CoMnSb (half-Heusler) was studied experimentally, and its unit cell equals a = 5.87 Å.

As measured, Li3CuO3 (P42/mnm, powder, Li3AuO3 type) is found to have a unit cell of a = 8.71 Å, c = 3.58 Å.

IrGe1.5Te1.5 (skutterudite) was studied experimentally, and its unit cell equals a = 8.963 Å.

As measured, Cs10(H2O)18Mn4S(SnS4)4 (triclinic) is found to have a unit cell of a = 13.19 Å, b = 14.936 Å, c = 17.71 Å.

ZrPt3 (P63/mmc, D0_24) was studied experimentally, and its unit cell equals a = 5.624 Å, c = 9.213 Å.

GdS (Fm-3m, NaCl type) was studied experimentally, and its unit cell equals a = 5.566 Å.

As measured, MnBr2(H2O)2 (298 K) is found to have a unit cell of a = 7.763 Å, b = 8.99 Å, c = 3.881 Å.

As measured, SrS (Fm-3m, NaCl type) is found to have a unit cell of a = 6.008 Å.

HoCo1.96B2 (I4/mmm, 298 K) was studied experimentally, and its unit cell equals a = 3.552 Å, c = 9.251 Å.

NdCoSi (P4/nmm, PbFCl type) was studied experimentally, and its unit cell equals a = 4.032 Å, c = 6.872 Å.

As measured, (La0.20Sm0.20Dy0.21Er0.20Nd0.19)2O3 (powder, B-type (monoclinic, Sm2O3 type), after high-temperature XRD experiments, 298 K) is found to have a unit cell of a = 14.244 Å, b = 3.61 Å, c = 8.852 Å.

As measured, FeMo (P42/mnm, sigma, D8b) is found to have a unit cell of a = 9.22 Å, c = 4.81 Å.

LiGa (Fd-3m, NaTl type, 300 K) was studied experimentally, and its unit cell equals a = 6.15 Å.

As measured, Mg2Ni (Ca) is found to have a unit cell of a = 5.205 Å, c = 13.236 Å.

As measured, Ca3CrN3 is found to have a unit cell of a = 8.503 Å, b = 10.284 Å, c = 5.032 Å.

ScOF (monoclinic, low-temperature phase) was studied experimentally, and its unit cell equals a = 5.167 Å, b = 5.147 Å, c = 5.247 Å.

Mg2Al4Si5O18 (cordierite) was studied experimentally, and its unit cell equals a = 17.083 Å, b = 9.738 Å, c = 9.335 Å.

As measured, Nd2Co3Ge5 (Lu2Co3Si5 type) is found to have a unit cell of a = 9.765 Å, b = 11.93 Å, c = 5.812 Å.

As measured, Cs2CoF6 (cubic) is found to have a unit cell of a = 8.91 Å.

PrP (Fm-3m, NaCl type) was studied experimentally, and its unit cell equals a = 5.872 Å.

Ca3Al2O6 (cubic) was studied experimentally, and its unit cell equals a = 15.263 Å.

As measured, Cd2InTe3I (Fm-3m, defect NaCl type, after annealing at 1400 C under 4.0 GPa) is found to have a unit cell of a = 6.151 Å.

As measured, PbSnS2 (teallite, synthetic) is found to have a unit cell of a = 4.266 Å, b = 11.419 Å, c = 4.09 Å.

As measured, YBa2(Cu0.95Zn0.05)3O7 is found to have a unit cell of a = 3.82 Å, b = 3.885 Å, c = 11.671 Å.